Laboratory data

- MnO(OH) (P21/c, at 589 nm, manganite, middle principal value): refractive index (measured) 2.24
- PbO (at 589 nm, massicot): refractive index (measured) 2.51
- NaMg2Al3Si2O10(OH)2 (at 589 nm, preiswerkite, greatest principal value): refractive index (measured) 1.615
- FeSO4(H2O) (at 589 nm, szomolnokite): refractive index (measured) 1.623
- MgTiO3 (R-3, at 589 nm, geikielite, along c): refractive index (measured) 1.96
- Pr(NO3)3(H2O)6 (at 589 nm, least principal value): refractive index (measured) 1.476
- AlN (at 1240 nm, hexagonal, at 1 eV): refractive index (measured) 2.15
- Al2O3 (R-3c, at 200 nm, sapphire, in the basal plane): refractive index (measured) 1.91